Experimental results

[experimental] Mo2C (hcp): unit cell = a = 3.01 Å, c = 4.73 Å
[experimental] Yb0.6Ca0.4Ba1.6Sr0.4Cu3O6.01 (polycrystal, tetragonal RE-123 structure): unit cell = a = 3.84 Å, c = 11.71 Å
[experimental] TlYb3C (Pm-3m, cubic antiperovskite): unit cell = a = 4.84 Å
[experimental] Fe0.94Cr1.06O3 (powder, γ (cubic), oxidised from 130 nm spinel): unit cell = a = 8.28 Å
[experimental] Rb2MoO2Cl4 (Fm-3m, K2PtCl6 type): unit cell = a = 9.77 Å
[experimental] ZnO (P63mc, film, wurtzite, flame CVD film deposited at 20 °C): unit cell = a = 3.25 Å, c = 5.22 Å
[experimental] NH4N3 (solid, space group setting Pman): unit cell = a = 8.93 Å, b = 8.64 Å, c = 3.8 Å
[experimental] Na0.5Bi0.5TiO3 (R3c, ceramic, rhombohedral perovskite): unit cell = a = 5.47 Å, c = 13.52 Å
[experimental] Ni2(OH)3I (botallackite type): unit cell = a = 5.55 Å, b = 6.39 Å, c = 6.42 Å
[experimental] ThHg3 (P63/mmc, A3): unit cell = a = 3.36 Å, c = 4.91 Å
[experimental] UAlCo (P-62m, Fe2P type): unit cell = a = 6.68 Å
[experimental] Co2.1Al0.9BO5 (ludwigite type): unit cell = a = 12.01 Å, b = 9.2 Å, c = 2.99 Å
[experimental] Nb2C (B8_1): unit cell = c = 4.97 Å
[experimental] IrTi3 (Pm-3n, A15): unit cell = a = 5.01 Å
[experimental] HfMnMo3O12 (monoclinic, 298 K): unit cell = a = 16.28 Å, c = 18.97 Å
[experimental] Os(NH3)5Cl3: unit cell = a = 13.39 Å, b = 10.52 Å, c = 6.77 Å
[experimental] Cu3Au (Pm-3m, powder, ordered, chemically ordered): unit cell = a = 3.75 Å
[experimental] GdNi0.52Ga1.48 (KHg2 type): unit cell = a = 7.19 Å, b = 4.38 Å, c = 7.57 Å
[experimental] Na0.44WO3 (cubic): unit cell = a = 3.82 Å
[experimental] Li3GaAs2 (tetragonal): unit cell = a = 11.96 Å
[experimental] CsB3O5 (295 K): unit cell = a = 6.21 Å, b = 8.52 Å, c = 9.17 Å
[experimental] Sr(Cr0.5Ta0.5)O3: unit cell = a = 3.94 Å
[experimental] Mn0.81Fe0.07Mg0.06Ca0.05SiO3 (rhodonite, triclinic C-1 cell, Z = 20, natural crystal): unit cell = a = 9.76 Å, b = 10.5 Å, c = 12.21 Å
[experimental] PrBa2Cu2.7Zn0.3O7 (ceramic, oxygen content 7-δ): unit cell = a = 3.91 Å, b = 3.92 Å, c = 11.68 Å
[experimental] HoNiAl4 (YNiAl4 type): unit cell = a = 4.04 Å, b = 15.27 Å, c = 6.6 Å
[experimental] KInSnS4 (hexagonal): unit cell = a = 3.75 Å, c = 8.43 Å
[experimental] BaFe12O19 (P63/mmc, film, M-type hexaferrite, film on (0001) sapphire, Fe2O3 also present, 298 K): unit cell = a = 5.94 Å, c = 23.3 Å
[experimental] ZnV2O4 (Fd-3m, powder, spinel): unit cell = a = 8.41 Å
[experimental] Tl4SnSe3 (tetragonal): unit cell = a = 8.52 Å, c = 12.72 Å
[experimental] CsFeBP2O8(OH): unit cell = a = 9.35 Å, b = 8.63 Å, c = 9.76 Å
[experimental] S (β, monoclinic): unit cell = a = 10.92 Å, b = 10.98 Å, c = 11.04 Å
[experimental] Fe (Im-3m, bcc): unit cell = a = 2.87 Å